Measured properties

In the laboratory, Ti (for N) shows an activation energy of diffusion of 2.3 eV.